Values from experiment

GeO2 (approximate) was studied experimentally, and its melting point equals 1100 °C.

As measured, CeAl (incongruent) is found to have a melting point of 845 °C.

As measured, CaYAlO4 (I4/mmm, K2NiF4 type) is found to have a melting point of 1815 °C.

NaCl (halite) was studied experimentally, and its melting point equals 804 °C.

Rb2Ce(NO3)5(H2O)4 was studied experimentally, and its melting point equals 60 °C.

S (S18) was studied experimentally, and its melting point equals 128 °C.

As measured, Ge2OCl6 (solidification point) is found to have a melting point of -60 °C.

As measured, PbTe is found to have a melting point of 922 °C.